{"formula": "NaH3(SeO3)2 (α to β transition)", "source": "experimental", "ferroelectric Curie temperature [°C]": -79}
{"formula": "Bi4Ti3O12 (ceramic, sintered from mechanochemically activated powder, >95% dense)", "source": "experimental", "ferroelectric Curie temperature [°C]": 646}
{"formula": "LiNbO3 (varies with crystal composition)", "source": "experimental", "ferroelectric Curie temperature [°C]": 1200}
{"formula": "Pb3MgNb2O9 (perovskite, relaxor, approximate centre of diffuse transition)", "source": "experimental", "ferroelectric Curie temperature [°C]": -12}